Measured properties

InAs (F-43m, at 206.6 nm, zincblende, derived from measured dielectric function) by measurement -> reflectance 44.8 %
MnS (alabandite, white light (3050 K source), relative to pyrite 54.5%, 298 K) by measurement -> reflectance 23.4 %